Experimental results

When Am3Se4 (I-43d, Th3P4 type) is measured, the unit cell is a = 8.78 Å.